Measured properties

composition & method & unit cell \\
\hline
La2Y4Ni21 (P63/mmc, 2H, Ce2Ni7 type) & experiment & a = 5 Å, c = 24.26 Å \\
DyVB4 (YCrB4 type, 298 K) & experiment & a = 5.97 Å, b = 11.58 Å, c = 3.48 Å \\